Values from experiment

As measured, GdCo5 (P6/mmm, CaCu5 type) is found to have a unit cell of a = 4.973 Å, c = 3.969 Å.
NH4N3 was studied experimentally, and its unit cell equals a = 8.93 Å, b = 8.642 Å, c = 3.8 Å.
As measured, Li2Se (Fm-3m, antifluorite) is found to have a unit cell of a = 6.017 Å.
PdSe2 (orthorhombic, deformed pyrite type) was studied experimentally, and its unit cell equals b = 5.866 Å.
As measured, SmPMo12O40(H2O)30 (Fd-3m, cubic, structure type B) is found to have a unit cell of a = 23.15 Å.
As measured, Ce0.7Y0.3PdAl (P-62m, ZrNiAl type, high-temperature setup, 298 K) is found to have a unit cell of a = 7.191 Å, c = 4.177 Å.
Na0.33Al1.67Mg0.33Si4O10(OH)2 (powder, montmorillonite) was studied experimentally, and its unit cell equals a = 5.18 Å, b = 9 Å.
As measured, Nb2O5 (T (orthorhombic), 298 K) is found to have a unit cell of a = 6.17 Å.
IrAs3 (skutterudite, 298 K) was studied experimentally, and its unit cell equals a = 8.467 Å.
As measured, SrTl2O4 (CaFe2O4 type) is found to have a unit cell of a = 10.041 Å, b = 11.697 Å, c = 3.409 Å.
As measured, HgBa2Ca2Cu3O9 is found to have a unit cell of a = 3.86 Å, c = 15.7 Å.
NaBi (tetragonal) was studied experimentally, and its unit cell equals a = 3.467 Å, c = 4.82 Å.